Experiments find that MnO (Fm-3m, manganosite, adiabatic, 298 K) has a bulk modulus of 152.1 GPa.
Experiments find that Al2O3 (isothermal, isotropic average from single-crystal moduli, 1800 K) has a bulk modulus of 204.7 GPa.
Experiments find that NaBr (Fm-3m, NaCl structure) has a bulk modulus of 19.47 GPa.
Experiments find that KI (from single-crystal elastic constants, 298 K) has a bulk modulus of 11.9 GPa.
Experiment gives Ca3Al2Si3O12 (powder, grossular) a bulk modulus of 168 GPa.
Experiments find that Al70.4Pd21.2Mn8.4 (icosahedral quasicrystal) has a bulk modulus of 110 GPa.
Experiment gives CuGaS2 (I-42d, chalcopyrite) a bulk modulus of 96 GPa.
Experiments find that Cu (annealed) has a bulk modulus of 143 GPa.